Measured properties

Measurements on BiCl3 (298 K) yield a density of 4.75 g/cm³.
By experiment, one obtains for CaAl2SiO6 (298 K) a density of 3.438 g/cm³.
By experiment, one obtains for NiAs (niccolite, specific gravity) a density of 7.8 g/cm³.
By experiment, one obtains for Pr (hexagonal, 273 K) a density of 6.7 g/cm³.